Sc3NiC4 is a metal, with no band gap.

ZrNi2Sn has a band gap of 0 eV. It is a metal.